Experiment gives CaCu3Ti3.998Al0.001Nb0.001O12 (ceramic, 2p3/2, Ti3+ component of peak fit, for Ti) a core-level binding energy of 457.74 eV.
Experiments find that ZnO (3d, for Zn) has a core-level binding energy of 10.7 eV.
Experiments find that In2O3 (film, 3d5/2, film 3-4 nm thick, for In) has a core-level binding energy of 444.63 eV.
Experiments find that Re (4d5/2, for Re) has a core-level binding energy of 260 eV.
Experiment gives Yb (4d3/2, for Yb) a core-level binding energy of 191.7 eV.
Experiment gives Y2O3 (3d5/2, C 1s set at 284.9 eV, for Y) a core-level binding energy of 156.7 eV.
Experiments find that K3Rh(NO3)6 (N 1s of the NO3 group, for N) has a core-level binding energy of 407.5 eV.
Experiments find that Zn(OH)2 (2p3/2, for Zn) has a core-level binding energy of 1022.4 eV.
Experiments find that LiNi0.78Co0.1Mn0.1Cr0.02O2 (2p3/2, fitted Ni3+ component, C 1s = 284.6 eV, for Ni) has a core-level binding energy of 856.1 eV.
Experiments find that TlBr (4f7/2, for Tl) has a core-level binding energy of 120.5 eV.
Experiments find that Ga2O3 (film, β, 2p, higher-energy peak of the doublet, film 3-4 nm thick, for Ga) has a core-level binding energy of 1144.4 eV.
Experiments find that CeO2 (Ce 3d, after treatment in air at 550 °C, for Ce) has a core-level binding energy of 881.7 eV.
Experiments find that Ga2O3 (film, β, 3p, for Ga) has a core-level binding energy of 106.1 eV.
Experiments find that S3N2O2 (film, 1s, for N) has a core-level binding energy of 399 eV.
Experiments find that KSbF6 (3d5/2, for Sb) has a core-level binding energy of 532.9 eV.
Experiments find that PbI2 (film, I 3d5/2, film on nanocrystalline NiO, for I) has a core-level binding energy of 618.9 eV.
Experiments find that Cu (2p1/2, for Cu) has a core-level binding energy of 953 eV.
Experiment gives Na (1s, relative to vacuum level (work function added), for Na) a core-level binding energy of 1074 eV.
Experiment gives KSbF6 (3d5/2, for Sb) a core-level binding energy of 532.5 eV.
Experiments find that SrO (3d5/2, for Sr) has a core-level binding energy of 135.3 eV.
Experiments find that Pb0.8Sn0.2Ti0.95Mn0.05O3 (ceramic, perovskite, 3d5/2, nominal composition, for Sn) has a core-level binding energy of 486.2 eV.
Experiment gives EuF3 (3d3/2, relative to vacuum level, for Eu) a core-level binding energy of 1173.6 eV.
Experiment gives KCl (2p1/2, for K) a core-level binding energy of 295 eV.
Experiments find that Si3N4 (2p3/2, Si-N component, C1s reference 284.6 eV, for Si) has a core-level binding energy of 101.6 eV.